Measured properties

formula & method & diffusion prefactor D0 [cm²/s] \\
\hline
Ti (β, chemical diffusion, 0-10 at% Mo, for Mo, 1173 to 1573 K) & experiment & 0.00013 \\
Ge (for As) & experiment & 3 \\
Fe (γ, interdiffusion, 0.6-4.6 at.% As, for As) & experiment & 0.58 \\
V (bcc, for V, 1323 to 1823 K) & experiment & 1.79 \\
Cr0.344Ni0.656 (polycrystal, for Ni, 1223 to 1473 K) & experiment & 1.35 \\
Mo0.85W0.15 (for Mo, 1973 to 2573 K) & experiment & 265 \\
Co (technical cobalt, 98.4% purity, for Co) & experiment & 0.2 \\
Si (substitutional diffusion, intrinsic, for P) & experiment & 3.85 \\
Cu (polycrystal, for Hg) & experiment & 0.35 \\
Fe (Im-3m, α, bcc, self-diffusion, for Fe) & experiment & 2 \\
GaP (for Zn) & experiment & 1 \\
Pb (above 420 K, for Cd) & experiment & 0.41 \\
V0.8Nb0.2 (intrinsic diffusion coefficient, for V, 1677 to 2023 K) & experiment & 0.042 \\
Ti (dilute, for Fe) & experiment & 0.0047 \\
V (Im-3m, bcc, non-Arrhenius overall; paired with the lower of two activation energies, for V) & experiment & 0.35 \\
CsI (for Na, 641 to 866 K) & experiment & 78.5 \\
Zr (α, chemical diffusion, for H, 723 to 973 K) & experiment & 0.00415 \\
Au (for Au) & experiment & 0.16 \\
Re (for C, 1503 to 2003 K) & experiment & 0.1 \\
Nb0.3Ta0.7 (chemical interdiffusion, for Nb, 2273 to 2653 K) & experiment & 0.044 \\
Al (for Cu) & experiment & 0.647 \\
Fe (for Ni, 1409 to 1673 K) & experiment & 3 \\
Ni (Fm-3m, fcc, for H) & experiment & 0.007 \\
NaCl (for Tl, 716 to 893 K) & experiment & 100 \\